Laboratory data

BaCeO3 (perovskite type) was studied experimentally, and its unit cell equals a = 4.397 Å. Pu (alpha, 298 K) was studied experimentally, and its unit cell equals a = 6.182 Å, b = 4.826 Å, c = 10.956 Å. As measured, LiFePO4 (powder, olivine) is found to have a unit cell of a = 10.322 Å, b = 6.003 Å, c = 4.695 Å. As measured, KCr(SO4)2(H2O)12 (Pa-3, alum) is found to have a unit cell of a = 12.2 Å.